formula	bond length (experimental) [Å]
PbO2 (β, rutile, for Pb-O)	2.16
K2NiF4 (I4/mmm, K2NiF4 type, four equatorial bonds of the octahedron, for Ni-F)	2.006
Rb2BeF4 (γ, 8-coordinate Rb site, mean, for Rb-F)	2.85
TbS (Fm-3m, NaCl type (B1), for Tb-S)	2.76
Br2 (solid, intramolecular distance in the solid, for Br-Br)	2.27
Li3AuO3 (P42/mnm, powder, for Au-O)	2.08
RuBr3 (short metal-metal pair distance in paired chain, for Ru-Ru)	2.73
RbFeS2 (C2/c, intra-chain Fe-Fe separation, for Fe-Fe)	2.71
ZnCl2 (I-42d, alpha, for Zn-Cl)	2.3
NaH3(SeO3)2 (I (monoclinic), shortest of three Se-O distances, for Se-O, 298 K)	1.7
Gd0.18Co0.82 (amorphous, film, very thick film, for Co-Gd)	2.95
SnS (distorted rock salt, approximate, three short bonds, for Sn-S)	2.64